Bi2Te2S (R-3m, tetradymite, natural mineral) | measured | density 7.332 g/cm³
XeF6 (IV) | measured | density 3.73 g/cm³
CaF2 (given as specific gravity) | measured | density 3.18 g/cm³
Eu2GeSe4 (β, monoclinic, calculated from X-ray cell, 673 K) | measured | density 5.77 g/cm³
MnO(OH) | measured | density 4.3 g/cm³
LaB6 (zone-refined, B:La = 5.75, 60 ppm C) | measured | density 4.71 g/cm³
SiC (β, cubic abrasive grade) | measured | density 3.2 g/cm³
Te (hexagonal chains, 298 K) | measured | density 6.25 g/cm³